Reported measurements

- SbI3 (at 375 MHz, 293 K): static permittivity (measured) 9.1
- CoGa2O4 (0.2-9.2 GHz): static permittivity (measured) 9.2
- AgCNO (fulminate): static permittivity (measured) 11.8
- Si (semi-insulating, microwave): static permittivity (measured) 11.7
- NaI (Fm-3m, NaCl structure, 200 K): static permittivity (measured) 7.05
- PbSn0.34Ti0.46Mg0.0667Nb0.1333O3 (ceramic): static permittivity (measured) 2370
- Na0.3995Bi0.5495Ba0.051Ti0.85Mg0.075Hf0.075O3 (ceramic, 298 K): static permittivity (measured) 1600
- Ba3ZnTa2O9 (ceramic, perovskite, at 11.4 GHz, 1 mol% Mn added): static permittivity (measured) 30
- Ba3La2Ti2Nb2O15 (ceramic, at 5 GHz): static permittivity (measured) 49.8
- ZnO (298 K): static permittivity (measured) 8.6
- BP (300 K): static permittivity (measured) 11
- MnSe (α): static permittivity (measured) 22.6
- Sr0.5Ba0.5Nb2O6 (tungsten bronze type, at 1 kHz): static permittivity (measured) 400
- MgCu2Nb2O8 (ceramic, at microwave frequency): static permittivity (measured) 15.9
- SiO2 (quartz, logging-tool table value, heading misprinted as farads/m): static permittivity (measured) 4.65
- SiO2 (quartz, at 30 MHz, in the basal plane, 298 K): static permittivity (measured) 4.34
- NH4H2PO4 (low frequency, in the basal plane): static permittivity (measured) 56
- Sr2Bi4Ti5O18 (ceramic, hot-forged, grain-oriented (F about 1), field parallel to forging axis, 298 K): static permittivity (measured) 84
- KNbO3 (orthorhombic, unclamped, along axis 1, 298 K): static permittivity (measured) 160
- KH2AsO4 (along c, 298 K): static permittivity (measured) 24
- LiB3O5 (Pna21, at 1 kHz, approximate, loss 0.1, along x, 298 K): static permittivity (measured) 10
- Ba0.9Ca0.1Ti0.85Zr0.15O3 (ceramic): static permittivity (measured) 2892
- SiO2 (amorphous, fused quartz, at 1 MHz, 99.8% silica): static permittivity (measured) 3.8
- Zn1.3Ti0.15Zr0.15Fe1.4O4 (α): static permittivity (measured) 40
- Pb(Zn0.3067Nb0.6133Ti0.08)O3 (free (constant stress), along poling direction): static permittivity (measured) 7700
- Ca2HoNbO6 (ceramic, microwave frequency): static permittivity (measured) 23
- Al2O3 (ceramic, 99.5% alumina, at 1 MHz): static permittivity (measured) 9.8
- Ca0.5La0.5Ti0.75Zn0.25O3 (ceramic, at 7 GHz): static permittivity (measured) 50
- GaAs (at 1 THz): static permittivity (measured) 12.91
- NaH3(SeO3)2 (at 200 kHz, approximate, along a, 273 K): static permittivity (measured) 75
- AgGaS2 (along c): static permittivity (measured) 8.21
- BaTiO3 (ceramic, tetragonal, fine-grained, grain size about 0.8 um): static permittivity (measured) 4500